Laboratory data

As measured, Mn3(Fe(CN)6)2 (for Fe, 80 K) is found to have a quadrupole splitting of 0.755 mm/s.
(Mg0.13Fe0.87)3Si2O5(OH)4 (lizardite, octahedral Fe3+, 18% of area, for Fe, 298 K) was studied experimentally, and its quadrupole splitting equals 0.7 mm/s.
As measured, Fe2F5(H2O)2 (Fe3+ site, for Fe, 295 K) is found to have a quadrupole splitting of 0.65 mm/s.
As measured, Fe(OH)3 (amorphous, for Fe) is found to have a quadrupole splitting of 0.62 mm/s.
FeS (troilite, octahedral Fe2+, magnetically ordered, for Fe, 298 K) was studied experimentally, and its quadrupole splitting equals 0.88 mm/s.
K2FeF5 (powder, for Fe, 133 K) was studied experimentally, and its quadrupole splitting equals 0.72 mm/s.
As measured, BaFe2Se3 (powder, for Fe, 298 K) is found to have a quadrupole splitting of 0.74 mm/s.
SnO (for Sn, 77 K) was studied experimentally, and its quadrupole splitting equals 1.4 mm/s.
YBa2Cu3O7 (dilute Fe dopant, site A (Cu1 chain, square planar), oxygen content 7-δ, for Fe) was studied experimentally, and its quadrupole splitting equals 1.9 mm/s.
Ti0.9Fe0.1O2 (P42/mnm, polycrystal, rutile, Fe3+ paramagnetic doublet, for Fe, 4.3 K) was studied experimentally, and its quadrupole splitting equals 0.95 mm/s.
As measured, Ca2Fe5Si8O22(OH)2 (ferroactinolite, Fe2+ at M1 and M3 sites, for Fe, 298 K) is found to have a quadrupole splitting of 2.81 mm/s.
As measured, FeOOH (β (akaganéite), octahedral Fe3+, 61% component, for Fe, 298 K) is found to have a quadrupole splitting of 0.55 mm/s.
As measured, Nb2Te2O9 (for Te, 80 K) is found to have a quadrupole splitting of 6.55 mm/s.
YSr2Cu2.7Fe0.3O7 (doublet III, octahedral Fe on Cu(1) site; oxygen content nominal, for Fe, 298 K) was studied experimentally, and its quadrupole splitting equals 0.29 mm/s.
As measured, Ca3Fe2(SiO4)3 (Ia-3d, andradite, for Fe, 77 K) is found to have a quadrupole splitting of 0.55 mm/s.
FeOOH (β, first of two listed doublets, for Fe, 298 K) was studied experimentally, and its quadrupole splitting equals 0.55 mm/s.
As measured, LiFeSnO4 (P63mc, powder, low-temperature hexagonal form, for Sn, 295 K) is found to have a quadrupole splitting of 0.639 mm/s.
As measured, FeSi (component in milled and annealed composite, for Fe, 298 K) is found to have a quadrupole splitting of 0.48 mm/s.
BiFeO3 (R3c, powder, R3c perovskite, submicrometre powder, from magnetically split sextet, for Fe, 298 K) was studied experimentally, and its quadrupole splitting equals 0.179 mm/s.
As measured, FeTe2 (within as-cast Ga19.6Te78.4Fe2 alloy, for Fe) is found to have a quadrupole splitting of 0.46 mm/s.
Cs2(AuBr2)(AuBr4) (powder, Au(I) site, for Au, 16 K) was studied experimentally, and its quadrupole splitting equals 4.73 mm/s.
Fe(OH)2 (for Fe, 95 K) was studied experimentally, and its quadrupole splitting equals 3.13 mm/s.
SnO (black, tetragonal, for Sn) was studied experimentally, and its quadrupole splitting equals 1.45 mm/s.
As measured, Gd3Fe5O12 (Ia-3d, powder, garnet, 16a site, from magnetic sextet, for Fe) is found to have a quadrupole splitting of 0.09 mm/s.